compound, source, unit cell
OsB2 (RuB2 type), measured, a = 4.684 Å
"MgMn2O4 (powder, tetragonal spinel, face-centred pseudocell a' = a(tetragonal) x sqrt2)", measured, a = 8.09 Å
Al13Co4 (M-Al13Co4 (monoclinic)), measured, "a = 15.173 Å, b = 8.109 Å, c = 12.349 Å"
CrUC2 (CrUC2 type (oP16)), measured, "a = 5.433 Å, b = 3.232 Å, c = 10.637 Å"
InP (300 K), measured, a = 5.87 Å
"Na (bcc, 293 K)", measured, a = 4.289 Å
As2Te3 (monoclinic), measured, "a = 14.4 Å, b = 4.05 Å, c = 9.92 Å"
Ca2Fe(PO4)2(H2O)4 (anapaite), measured, "a = 6.41 Å, b = 6.88 Å, c = 5.86 Å"
Ta3B4 (B4Ta3 type), measured, "a = 3.28 Å, c = 3.13 Å"
"PrBa2Cu2.85Zn0.15O7 (ceramic, oxygen content 7-δ)", measured, "a = 3.905 Å, b = 3.927 Å, c = 11.645 Å"
Li(N2H5)SO4 (orthorhombic), measured, "a = 8.97 Å, b = 9.91 Å, c = 5.18 Å"
Cu3P (hexagonal), measured, c = 7.144 Å
"CuFeO2 (R-3m, powder, delafossite, 298 K)", measured, "a = 3.03 Å, c = 17.14 Å"
NH4HF2 (orthorhombic), measured, "a = 8.426 Å, b = 8.18 Å, c = 3.69 Å"
SiO2 (low tridymite), measured, "a = 18.54 Å, b = 5.01 Å, c = 25.79 Å"
"Hg9Ga2Se12 (F-43m, sphalerite, solid solution, 25 mol% Ga2Se3 in 3HgSe-Ga2Se3)", measured, a = 5.91 Å
Li5GeP3 (cubic), measured, a = 5.89 Å
"Ni1.6UAs2 (P4/nmm, CaBe2Ge2 type)", measured, "a = 3.994 Å, c = 9.281 Å"
"Na (bcc, 298 K)", measured, a = 4.3 Å
"Ce3Co11B4 (P6/mmm, Ce3Co11B4 type, 298 K)", measured, a = 5.076 Å
"Ti0.98Mo0.02 (P63/mmc, α′ martensite (hcp))", measured, "a = 2.943 Å, c = 4.676 Å"
"K2MnF4 (I4/mmm, K2NiF4 type, tetragonal, 298 K)", measured, "a = 4.166 Å, c = 13.217 Å"
"K2MnF4 (I4/mmm, K2NiF4 type)", measured, "a = 4.174 Å, c = 13.272 Å"
CuPbBi7S12 (orthorhombic), measured, "a = 11.19 Å, b = 11.49 Å, c = 4.02 Å"